## Sc15C19 (Sc15C19 type, tetragonal, 298 K)
Measured results
unit cell: a = 7.5 Å, c = 15 Å